{"formula": "Mn3O4 (hausmannite (alpha))", "source": "experimental", "density [g/cm³]": 4.8}